## BaB6
Experimental results
density: 4.25 g/cm³

## MgHAsO4(H2O)7 (roesslerite, calculated from measured unit cell)
Experimental results
density: 1.913 g/cm³